Reported measurements

composition	bond length (lab-measured) [Å]
SbOCl (P21/c, monoclinic, shortest, at Sb(3) site, for Sb-Cl)	2.29
CsVCl3 (for V-Cl)	2.48
YBa2Cu3O6 (P4/mmm, tetragonal, Cu(1)-O(1), for Cu-O, along c)	1.795
TiO2 (P42/mnm, rutile, shorter of two Ti-O distances, for Ti-O)	1.946
Na3As (P63/mmc, Na3As type, for Na-As)	2.94
CaH2 (PbCl2 type, mean over 9 neighbours, for Ca-H)	2.41
SmTe (Fm-3m, NaCl type (B1), for Sm-Te)	3.297
Dy (P63/mmc, A3 (hcp), shorter of two near-neighbour distances, for Dy-Dy, 298 K)	3.503
Cr2O3 (R-3c, eskolaite, corundum type, shorter of two distances, for Cr-O)	1.965
PaH3 (for Pa-H)	2.31
CrBr2 (distorted CdI2, four short bonds; two more at 3.00 A, for Cr-Br)	2.54
Al2Si2O5(OH)4 (Cc, dickite, mean over octahedral site Al(1), for Al-O)	1.9
(ClS)2N(MoCl5(NSCl)) (P21/c, Cl(5), cis to N in anion, for Mo-Cl)	2.358
NdP (Fm-3m, NaCl type, for Nd-P)	2.91
CdPd(CN)6 (for Cd-N)	2.27
ZnTe (F-43m, zinc blende, for Zn-Te)	2.64
ThTe (Pm-3m, CsCl type, for Th-Te)	3.32
Cs1.75Pt(CN)4(H2O)1.5 (monoclinic, for Pt-Pt, 298 K)	2.88
ZrC (Fm-3m, NaCl type (B1), for Zr-C)	2.344
Al5BO9 (mean over AlO6 octahedron, for Al-O, 873 K)	1.909
NbSe3 (Se-Se pair in chain with intermediate pair, for Se-Se)	2.48
Gd2Cl3 (shared octahedron edge, shortest Gd-Gd, for Gd-Gd)	3.37
Ni (Fm-3m, fcc, for Ni-Ni)	2.4878
Fe40Ni40P20 (amorphous, for Fe-P, 298 K)	2.26
KBaFe2(PO4)3 (P213, powder, langbeinite type, Fe(1)-O(1), for Fe-O, 4.2 K)	1.964
AlN (for Al-N)	1.9
FeSe (P63/mmc, NiAs type, for Fe-Se)	2.57
AgCNO (R-3, trigonal, for N-O)	1.2
BaCrO3 (P63/mmc, 4H, average, face-sharing octahedra, for Cr-Cr)	2.61
KAlSi3O8 (P-1, microcline, mean of T2m site, for Si-O)	1.612
KPt(NH3)Cl3 (Cl trans to NH3, for Pt-Cl)	2.32
Ba3Al3P5 (R-3c, Ba2-P1 bond, for Ba-P)	3.632